Pb5Ge1.5Si1.5O11 was studied experimentally, and its ferroelectric Curie temperature equals 60 °C.
BaTiO3 (tetragonal perovskite, bulk) was studied experimentally, and its ferroelectric Curie temperature equals 130 °C.
Ba0.98Ca0.02Ti0.94Sn0.06O3 (orthorhombic, with 0.1 wt% HfO2 added) was studied experimentally, and its ferroelectric Curie temperature equals 80 °C.
BaTiO3 (ceramic, approximate, tetragonal to cubic transition) was studied experimentally, and its ferroelectric Curie temperature equals 120 °C.
SbSI (SbSI type) was studied experimentally, and its ferroelectric Curie temperature equals 22 °C.
Pb3MgNb2O9 (perovskite, relaxor, permittivity maximum) was studied experimentally, and its ferroelectric Curie temperature equals -10 °C.
As measured, Pb(Mg0.3333Nb0.6667)0.67Ti0.33O3 (approximate, permittivity peak at 100 Hz, non-poled, transition to cubic phase) is found to have a ferroelectric Curie temperature of 150 °C.
Pb(Sc0.5Nb0.5)0.57Ti0.43O3 (ceramic, perovskite) was studied experimentally, and its ferroelectric Curie temperature equals 248 °C.
Ba0.9Sr0.1TiO3 (ceramic, tetragonal) was studied experimentally, and its ferroelectric Curie temperature equals 60 °C.
KNbO3 (tetragonal-cubic transition) was studied experimentally, and its ferroelectric Curie temperature equals 435 °C.